{"formula": "ZnO", "source": "experimental", "cohesive energy [kcal/mol]": 174}
{"formula": "Na (sublimation energy of the metal)", "source": "experimental", "cohesive energy [kcal/mol]": 26}
{"formula": "Cs (heat of atomization at 300 K, 300 K)", "source": "experimental", "cohesive energy [kcal/mol]": 19}
{"formula": "Na (heat of vaporisation of the crystal)", "source": "experimental", "cohesive energy [kcal/mol]": 26.2}
{"formula": "Ag", "source": "experimental", "cohesive energy [kcal/mol]": 64.5}
{"formula": "InN", "source": "experimental", "cohesive energy [kcal/mol]": 175.2}
{"formula": "Tl (enthalpy of sublimation)", "source": "experimental", "cohesive energy [kcal/mol]": 43}
{"formula": "Os (heat of atomization at 25 C, 298 K)", "source": "experimental", "cohesive energy [kcal/mol]": 188}